TiC0.83 (Fm-3m, NaCl type) | lab-measured | melting point 3100 °C
Gd3Ga5O12 (Nd-doped laser crystal) | lab-measured | melting point 1750 °C
Cd2Nb2O7 (cubic, approximate) | lab-measured | melting point 1410 °C
FeMoO4 | lab-measured | melting point 1120 °C
ReB2 (congruent, approximate) | lab-measured | melting point 2400 °C
Dy2O3 | lab-measured | melting point 2480 °C
ClO2 (solid) | lab-measured | melting point -60 °C
Mg3Sb2 (hexagonal D5_2 type) | lab-measured | melting point 1240 °C
S (α) | lab-measured | melting point 113 °C
SeOCl2 | lab-measured | melting point 11 °C
Pb (commercial purity, chemical lead) | lab-measured | melting point 327 °C
Na2W2O7 | lab-measured | melting point 738 °C
FeO (nonstoichiometric Fe1-xO) | lab-measured | melting point 1370 °C
P (cubic) | lab-measured | melting point 44 °C
PoBr4 (in bromine atmosphere) | lab-measured | melting point 330 °C
LaPO4 (P21/c, monazite) | lab-measured | melting point 2070 °C